Values from experiment

Q: What surface energy has been measured for NaCl?
A: 0.3 J/m².

Q: What surface energy has been measured for Si (fracture surface energy of cleavage plane, in liquid nitrogen, 77 K)?
A: 1.8 J/m².

Q: What surface energy has been measured for LiF (solid-vapour)?
A: 0.34 J/m².

Task: give the experimental result for MgO ((100) face, at low temperature).
Answer: surface energy 1.2 J/m²

Task: give the experimental result for SrF2 ((111) face).
Answer: surface energy 0.43 J/m²

Task: give the experimental result for C (Fd-3m, (111) face, diamond, approximate value).
Answer: surface energy 6 J/m²

Task: give the experimental result for Zn ((0001) face, approximate value, 298 K).
Answer: surface energy 0.4 J/m²

Q: What surface energy has been measured for Si ((110) face)?
A: 1.43 J/m².

Task: give the experimental result for UO2 ((111) face, extrapolated to 0 K).
Answer: surface energy 1.4 J/m²

Task: give the experimental result for LiF ((100) face, in vacuum or inert atmosphere, 298 K).
Answer: surface energy 0.34 J/m²

Q: What surface energy has been measured for CaCO3 (cleavage plane)?
A: 0.23 J/m².

Task: give the experimental result for LiF ((100) face, effective fracture surface energy, in liquid N2, 77 K).
Answer: surface energy 0.34 J/m²